Experimental results

Zn (enthalpy of atomization at 298 K, 298 K) by measurement -> cohesive energy 126 kJ/mol
Zr (enthalpy of sublimation at 298 K, 298 K) by measurement -> cohesive energy 600.8 kJ/mol
Ba (standard enthalpy of atomisation) by measurement -> cohesive energy 180 kJ/mol
Cs (sublimation energy at 298 K, 298 K) by measurement -> cohesive energy 77.6 kJ/mol
Te (enthalpy of atomization at 25 C, 298 K) by measurement -> cohesive energy 197 kJ/mol
Na (from thermochemical data, at 0 K, 0 K) by measurement -> cohesive energy 108.8 kJ/mol
Co (standard enthalpy of atomization, not 0 K) by measurement -> cohesive energy 425 kJ/mol
B (standard enthalpy of atomization) by measurement -> cohesive energy 565 kJ/mol
Sc (enthalpy of atomization) by measurement -> cohesive energy 390 kJ/mol
Lu (enthalpy of sublimation at 298 K, 298 K) by measurement -> cohesive energy 427.8 kJ/mol
W (enthalpy of atomisation, 298 K) by measurement -> cohesive energy 837 kJ/mol
Nd (sublimation enthalpy at 25 C, 298 K) by measurement -> cohesive energy 327.6 kJ/mol
Yb (standard enthalpy of atomisation) by measurement -> cohesive energy 152.3 kJ/mol
Ir (Fm-3m, fcc) by measurement -> cohesive energy 669.89 kJ/mol
SrSe by measurement -> cohesive energy 776 kJ/mol
Ra (sublimation enthalpy to atoms) by measurement -> cohesive energy 159 kJ/mol
Co (sublimation enthalpy to monatomic gas at 298 K, 298 K) by measurement -> cohesive energy 424.7 kJ/mol
Fe (sublimation enthalpy at 298.15 K, 298 K) by measurement -> cohesive energy 415 kJ/mol
W (enthalpy of vaporization to W gas at 0 K, 0 K) by measurement -> cohesive energy 851 kJ/mol
Na (sublimation enthalpy) by measurement -> cohesive energy 110 kJ/mol
Sc (standard enthalpy of atomization, 298 K) by measurement -> cohesive energy 378 kJ/mol
Mg (sublimation enthalpy) by measurement -> cohesive energy 149 kJ/mol
In (sublimation enthalpy at 298 K, 298 K) by measurement -> cohesive energy 243 kJ/mol
Th (sublimation enthalpy to atoms at 298 K, 298 K) by measurement -> cohesive energy 595.3 kJ/mol
Bi (enthalpy of atomisation at 298 K, from standard state, 298 K) by measurement -> cohesive energy 209.6 kJ/mol